Values from experiment

Task: give the experimental result for TlV5S8 (C2).
Answer: density 4.9 g/cm³

Q: What density has been measured for KCl (sylvite, mineral, specific gravity)?
A: 1.99 g/cm³.

Q: What density has been measured for W20O58 (monoclinic)?
A: 7.15 g/cm³.

Q: What density has been measured for LiSi10Al2ON15?
A: 3.12 g/cm³.

Task: give the experimental result for SiC (ceramic, average over several tests).
Answer: density 3.15 g/cm³

Task: give the experimental result for Li0.5Fe2.5O4 (Fd-3m, spinel, 293 K).
Answer: density 4.75 g/cm³

Q: What density has been measured for BaS4(H2O) (298 K)?
A: 2.988 g/cm³.

Q: What density has been measured for Na86Al86Si106O384(H2O)264 (Fd-3m, zeolite X)?
A: 1.93 g/cm³.